Q: What bulk plasmon energy has been measured for Al (film, 240 nm sheet, 50 keV electrons)?
A: 14.37 eV.

Task: give the experimental result for Mg.
Answer: bulk plasmon energy 10.1 eV

Task: give the experimental result for GaN.
Answer: bulk plasmon energy 19.6 eV

Q: What bulk plasmon energy has been measured for InSb?
A: 13.5 eV.

Task: give the experimental result for Au (film, zero crossing of real permittivity).
Answer: bulk plasmon energy 5 eV

Task: give the experimental result for Ti (main loss peak position at 2 keV primary energy).
Answer: bulk plasmon energy 17.4 eV

Task: give the experimental result for Sn (averaged over plasmon momenta, slightly above long-wavelength limit).
Answer: bulk plasmon energy 14 eV

Task: give the experimental result for Ge (amorphous).
Answer: bulk plasmon energy 15.8 eV

Q: What bulk plasmon energy has been measured for ZnO (P63mc, wurtzite, maximum of loss function from ellipsometry, in the basal plane)?
A: 18.12 eV.

Q: What bulk plasmon energy has been measured for SiO2 (amorphous, film, approximate, broad peak, thermal oxide on Si(100))?
A: 22 eV.

Q: What bulk plasmon energy has been measured for Sb?
A: 15.9 eV.

Q: What bulk plasmon energy has been measured for SiO2 (amorphous)?
A: 23 eV.

Q: What bulk plasmon energy has been measured for Sn (polycrystal, β, approximate, 0.8 eV resolution)?
A: 14 eV.

Task: give the experimental result for K (at zero wave vector).
Answer: bulk plasmon energy 3.7 eV

Q: What bulk plasmon energy has been measured for C (graphite, pi plasmon only, not the total valence plasmon)?
A: 7 eV.

Q: What bulk plasmon energy has been measured for Ca3Si4 (film, 30 nm Ca deposited on Si(111) at 500 °C, 298 K)?
A: 14.8 eV.